Laboratory data

[experimental] Ag (fcc, monovacancy): vacancy formation energy = 1.1 eV
[experimental] Pt (monovacancy): vacancy formation energy = 1.51 eV
[experimental] Zn (hexagonal): vacancy formation energy = 0.53 eV
[experimental] Au: vacancy formation energy = 0.9 eV
[experimental] Pd: vacancy formation energy = 1.85 eV
[experimental] Pb: vacancy formation energy = 0.5 eV
[experimental] Fe0.61Al0.39 (B2, formation enthalpy): vacancy formation energy = 0.98 eV
[experimental] Ta (bcc): vacancy formation energy = 3.1 eV